Reported measurements

Fe2SiO4 (fayalite, mean over SiO4 tetrahedron, for Si-O) | experimental | bond length 1.636 Å
EuFeO3 (Pnma, shortest of three Fe-O distances, for Fe-O) | experimental | bond length 2 Å
Cu2P2O7 (C2/c, α, shortest of several Cu-O distances, for Cu-O) | experimental | bond length 1.917 Å
EuS (Fm-3m, NaCl type (B1), for Eu-S) | experimental | bond length 2.984 Å
Sb2O4 (α, shortest Sb(III)-O distance, for Sb-O) | experimental | bond length 2.011 Å
XeO3 (P212121, second of three distinct Xe-O bonds, for Xe-O) | experimental | bond length 1.76 Å
CsSc0.80I3 (P63/mmc, CsNiCl3 type, for Sc-Sc) | experimental | bond length 3.416 Å
MgSO4(H2O) (shortest metal-oxygen distance in octahedron, for Mg-O) | experimental | bond length 2.024 Å
ICl (α, first of two non-equivalent molecules, for I-Cl) | experimental | bond length 2.37 Å
NaH (for Na-H) | experimental | bond length 2.445 Å
AgTlTe2 (film, AgTlTe2 type (tI8), for Ag-Te) | experimental | bond length 2.7 Å
GeO2 (quartz, mean over the polyhedron, for Ge-O) | experimental | bond length 1.73 Å
CaTiSiO5 (P21/c, titanite, mean of 4 bonds, for Si-O) | experimental | bond length 1.645 Å
Lu (P63/mmc, hcp, for Lu-Lu, 298 K) | experimental | bond length 3.435 Å
CeB6 (for Ce-B, 298 K) | experimental | bond length 3.0439 Å
Rb2BeF4 (γ, 8-coordinate Rb site, mean, for Rb-F) | experimental | bond length 2.85 Å
La0.7Ca0.3MnO3 (perovskite, Mn-O2 bond, shorter, for Mn-O) | experimental | bond length 1.951 Å
ErBa2Cu3O6.99 (Pmmm, orthorhombic, Ba-O(1), for Ba-O) | experimental | bond length 2.733 Å
Mn3SnC (cubic, low temperature, shorter bonds, 0.33 of distribution, for Mn-Sn) | experimental | bond length 2.773 Å
IrO2 (P42/mnm, rutile, 4 O of split shell, for Ir-O) | experimental | bond length 1.999 Å
CaSi2 (for Si-Si) | experimental | bond length 2.48 Å
Mn2P2O7 (mean over PO4 tetrahedron, linear P-O-P refinement, for P-O) | experimental | bond length 1.531 Å
LiCu2Sn (P63/mmc, powder, ReB3-type superstructure, for Cu-Sn) | experimental | bond length 2.54 Å
Hg2(NO2)2 (P21/c, shortest of two N-O bonds, for N-O) | experimental | bond length 1.221 Å